Values from experiment

[measured] Li3N (298.15 K): heat capacity = 75.15 J/(mol K)
[measured] CaUO4 (R-3m, rhombohedral, 300 K): heat capacity = 123.9 J/(mol K)